WO2 (monoclinic) | lab-measured | unit cell a = 5.561 Å, b = 4.901 Å, c = 5.663 Å
Ca2Fe2Si5O14(OH) (babingtonite) | lab-measured | unit cell a = 7.54 Å, b = 12.43 Å, c = 6.73 Å
HgTl2SiTe4 (tetragonal) | lab-measured | unit cell a = 8.393 Å, c = 7.04 Å
TiFe2 (P63/mmc, C14) | lab-measured | unit cell a = 4.79 Å, c = 7.81 Å
InPO4(H2O) (triclinic) | lab-measured | unit cell a = 5.434 Å, b = 5.551 Å, c = 6.545 Å
Tm (hexagonal) | lab-measured | unit cell a = 3.54 Å
Ba7In8Sb8 (hexagonal, 120 K) | lab-measured | unit cell a = 4.827 Å, c = 18.421 Å
ZrO2 (monoclinic) | lab-measured | unit cell a = 5.143 Å, c = 5.311 Å
Pr5Rh4Sn10 (P4/mbm, Sc5Co4Si10 type) | lab-measured | unit cell a = 14.035 Å, c = 4.612 Å
Cu2HgSnTe4 (tetragonal) | lab-measured | unit cell a = 6.194 Å
LiV3O8 (layered monoclinic) | lab-measured | unit cell a = 6.68 Å, b = 3.596 Å, c = 12.024 Å
Bi12PbO19 (Fm-3m, powder, fluorite, 983 K) | lab-measured | unit cell a = 5.64 Å
Co(NH3)6SeO4I (J1_1 type) | lab-measured | unit cell a = 10.81 Å
Zn (hexagonal, 653 K) | lab-measured | unit cell a = 2.67 Å
SrF2 | lab-measured | unit cell a = 5.792 Å
HgBa2CaCu2O6 (tetragonal) | lab-measured | unit cell a = 3.86 Å, c = 12.6 Å
NiFe2O4 (Fd-3m, inverse spinel) | lab-measured | unit cell a = 8.33 Å
Mg0.8Cd0.2Fe1.92Sm0.08O4 (Fd-3m, ceramic, spinel, sintered with 2.5 wt% Bi2O3 aid) | lab-measured | unit cell a = 8.49 Å
In (I4/mmm, A6, body-centred tetragonal cell, 298 K) | lab-measured | unit cell a = 3.251 Å
TbCrO3 | lab-measured | unit cell a = 5.291 Å, b = 5.513 Å, c = 7.557 Å
Ca5(PO4)2SiO4 (silicocarnotite, Pmcn setting) | lab-measured | unit cell b = 10.086 Å
Rb2Pt(CN)4(FHF)0.40 (I4/mcm) | lab-measured | unit cell a = 12.689 Å, c = 5.595 Å
LaP3O9(H2O)3 (P-6) | lab-measured | unit cell a = 6.785 Å, c = 6.112 Å
TiHg (P4/mmm, CuAu (L1_0) type, face-centred tetragonal cell) | lab-measured | unit cell a = 4.256 Å, c = 4.041 Å